Laboratory data

Researchers measured Li2O (Li 1s, for Li) and found that its core-level binding energy is 56 eV.
Researchers measured CuMoO4 (2p3/2, for Cu) and found that its core-level binding energy is 934.1 eV.
When KBr (3p, charging-corrected, relative to vacuum, for K) is measured, the core-level binding energy is 21.8 eV.
Researchers measured (ZrO2)92(Y2O3)7.8(Tb4O7)0.2 (Fm-3m, cubic (c-ZrO2), 3d5/2, annealed at 1500 C in H2/Ar, for Tb) and found that its core-level binding energy is 1240.9 eV.
When BaWO4 (powder, 4f5/2, for W) is measured, the core-level binding energy is 36.78 eV.
When In2O3 (3d5/2, surface oxide on InGaAs, C 1s at 284.6 eV, for In) is measured, the core-level binding energy is 444.8 eV.
Researchers measured Mo0.85Re0.15S2 (4f7/2, Re2-Re cluster, for Re) and found that its core-level binding energy is 41.6 eV.
When BaSO4 (3p3/2, for Ba) is measured, the core-level binding energy is 1063 eV.
Researchers measured Cu0.25Co0.75Fe2O4 (powder, 2p3/2 main peak, Cu2+, fresh calcined catalyst, for Cu) and found that its core-level binding energy is 934.2 eV.
Researchers measured Al2O3 (amorphous, film, O 1s, for O) and found that its core-level binding energy is 531.3 eV.
When Na2Fe(NO)(CN)5 (1s, nitrosyl nitrogen, for N) is measured, the core-level binding energy is 403.3 eV.
When In2O3 (3d5/2, for In) is measured, the core-level binding energy is 445 eV.
When BiOBr (powder, 3d5/2, nanosheet powder, for Br, 298 K) is measured, the core-level binding energy is 68.4 eV.
When MoS2 (2p3/2, for S) is measured, the core-level binding energy is 162.4 eV.
When MoO3 (powder, α, orthorhombic, 3d3/2, for Mo) is measured, the core-level binding energy is 235.7 eV.
Researchers measured Sn3O4 (powder, triclinic, 3d5/2, Sn2+ component, C 1s at 284.8 eV, for Sn) and found that its core-level binding energy is 486.24 eV.